Measured properties

Researchers measured InN (at 120 nm) and found that its refractive index is 1.

When KClO4 (at 589 nm, rhombic, greatest principal value) is measured, the refractive index is 1.476.